| Crystal | Eg (eV) |
|---|---|
| copper scandium oxide | 3.5 |
| CuGa3S5 | 2.4 |
| KCu4S3 | 0 |
| copper(II) tantalate | 2.4 |